[experimental] Nb25Mo15Re35Ru15Rh10 (I-43m, alpha-Mn type): superconducting temperature = 5.1 K
[experimental] GdMo6S8 (R-3, Chevrel phase, rhombohedral): superconducting temperature = 1.4 K
[experimental] B2Ir3Th (CaCu5 type): superconducting temperature = 2.1 K
[experimental] Zn: superconducting temperature = 0.88 K